[lab-measured] YCo5 (P6/mmm, CaCu5 type): density = 7.59 g/cm³
[lab-measured] ZrSiO4 (I41/amd, zircon, at STP): density = 4.669 g/cm³
[lab-measured] Tl3AsS4: density = 6.2 g/cm³
[lab-measured] Hg3OS2 (orthorhombic, experimental density): density = 7.5 g/cm³
[lab-measured] Ca3Fe4(OH)6(H2O)3(AsO4)4 (C2/c, arseniosiderite): density = 3.6 g/cm³
[lab-measured] V2O3 (specific gravity): density = 4.84 g/cm³
[lab-measured] Al5FeSi (β): density = 3.45 g/cm³
[lab-measured] Fe3Al2Si3O12 (Ia-3d, garnet, given as specific gravity): density = 4.32 g/cm³
[lab-measured] Ce6Ga3.33Se14 (hexagonal Ce6Al3.33S14 type): density = 6.3 g/cm³
[lab-measured] KFe(SO4)2(H2O)12 (alum): density = 1.806 g/cm³
[lab-measured] CrSi2 (hexagonal): density = 5 g/cm³
[lab-measured] Sr (fcc): density = 2.64 g/cm³
[lab-measured] ZnSe (F-43m, zincblende): density = 5.26 g/cm³
[lab-measured] Na6CO3(SO4)2 (burkeite, from X-ray cell): density = 2.56 g/cm³
[lab-measured] MnO(OH) (manganite): density = 4.31 g/cm³
[lab-measured] LiMn2O4 (Fd-3m, spinel, theoretical (fully dense) value): density = 4.28 g/cm³